Values from experiment

[experimental] Cu3(CO3)2(OH)2 (azurite): unit cell = a = 4.96 Å, b = 5.83 Å, c = 10.27 Å
[experimental] CuTi2(PO4)2O2 (powder, α): unit cell = a = 7.56 Å, b = 7.09 Å, c = 7.49 Å
[experimental] YTe2 (P4/nmm, Cu2Sb type): unit cell = a = 4.29 Å, c = 8.91 Å
[experimental] Y2ReB6 (Y2ReB6 type): unit cell = a = 9.18 Å, b = 11.55 Å, c = 3.67 Å
[experimental] K0.8Mg0.7Fe1.4Si3.6Al0.4O10(OH)2 (celadonite): unit cell = a = 5.21 Å, b = 9.02 Å, c = 10.27 Å
[experimental] Mg1.92Fe0.08SiO4 (forsterite): unit cell = a = 4.76 Å, b = 10.21 Å, c = 5.99 Å
[experimental] SrUO3.95 (R-3m, powder, γ, rhombohedral): unit cell = a = 3.92 Å, c = 18.44 Å
[experimental] EuFeO3 (orthorhombic): unit cell = c = 7.68 Å
[experimental] Cs2PdBr6 (Fm-3m, K2PtCl6 type): unit cell = a = 10.62 Å
[experimental] TiNi (A2, probably ordered as B2 type): unit cell = a = 3.01 Å
[experimental] TaSe2 (R3m, 6R): unit cell = c = 37.9 Å
[experimental] CeCo12B6 (R-3m, SrNi12B6 type, 298 K): unit cell = c = 7.43 Å